Reported measurements

YBa2Cu3O6 (tetragonal (123)) | measured | unit cell a = 3.86 Å, c = 11.84 Å
Ca12Al14O33 (cubic, anhydrous) | measured | unit cell a = 11.988 Å
MnSO4(H2O)2 | measured | unit cell a = 5.63 Å, b = 14.94 Å, c = 6.34 Å
Cr3C2 (orthorhombic) | measured | unit cell a = 2.821 Å, b = 5.52 Å, c = 11.46 Å
In3Zr (I4/mmm, D022) | measured | unit cell a = 4.238 Å, c = 9.786 Å
Ba0.67Sn2.66Cr1.34O8 (hollandite, monoclinic, unique axis c) | measured | unit cell a = 10.516 Å, b = 10.025 Å, c = 3.104 Å
K0.81Al2.85Si3.16O10(OH)2 (powder, 1M mica, synthetic, from 060 spacing, partially ordered, 293 K) | measured | unit cell b = 8.97 Å
KAlSiO4 (orthorhombic) | measured | unit cell a = 9.013 Å, b = 15.673 Å, c = 8.574 Å